Values from experiment

Ge2Y (Cc, tetragonal) | experimental | superconducting temperature 3.8 K
Ta0.395Nb0.395Hf0.07Zr0.07Ti0.07 (Im-3m, film, bcc) | experimental | superconducting temperature 6.2 K
Re (bulk) | experimental | superconducting temperature 1.7 K
Nb0.75Ti0.25 | experimental | superconducting temperature 9.8 K
YBa2Cu3O7 (film, zero resistance, 68 nm c-axis film on YSZ) | experimental | superconducting temperature 88.5 K
Tl2Ba2CaCu2O8 (nominal oxygen content) | experimental | superconducting temperature 106 K
Sr0.6La0.4Fe2As2 (122-type, high-pressure synthesis) | experimental | superconducting temperature 22 K
Li2Pd3B (P4332) | experimental | superconducting temperature 7.2 K
FeSr2NdCu2O6 (P4/mmm, highest Tc, O6+delta) | experimental | superconducting temperature 50 K
Mo0.118Re0.118Ru0.470Rh0.118Ti0.176 (hcp) | experimental | superconducting temperature 2.5 K
UBe13 (cubic, onset) | experimental | superconducting temperature 0.85 K
Ca3Ir4Ge13 (Pr3Rh4Sn13 type, cP40) | experimental | superconducting temperature 1.7 K